Reported measurements

Ge (calorimetric, 300 K) by measurement -> Debye temperature 354 K
Kr (solid, at T about half the Debye temperature, calorimetric) by measurement -> Debye temperature 60 K
B (beta-rhombohedral) by measurement -> Debye temperature 1219 K
Ti (calorimetric, 0 to 8 K) by measurement -> Debye temperature 421 K
Ba2EuCu3O7 (123, local value for Eu atoms only) by measurement -> Debye temperature 255 K
Ga (low-temperature limit, calorimetric) by measurement -> Debye temperature 320 K
Er by measurement -> Debye temperature 163 K
Te (low temperature limit) by measurement -> Debye temperature 153 K
InSb (F-43m, sphalerite, equivalent Debye temperature from Cv at T, calorimetric, 140 K) by measurement -> Debye temperature 238 K
KBr (chosen to fit specific heat at 100-300 K, calorimetric, 100 to 300 K) by measurement -> Debye temperature 180 K
Zn (Debye-function fit to heat capacity data, calorimetric) by measurement -> Debye temperature 235 K
NaCl (low-temperature limit, near 0 K, calorimetric) by measurement -> Debye temperature 321 K
Bi2Sr2CaCu2O8 (low-temperature limit, calorimetric) by measurement -> Debye temperature 240 K
Eu8Ga16Ge30 (type-VIII clathrate, diffraction) by measurement -> Debye temperature 214 K
Nb35Ta35Ti15Zr15 (Im-3m, calorimetric) by measurement -> Debye temperature 191 K
Hg (solid, average value) by measurement -> Debye temperature 90 K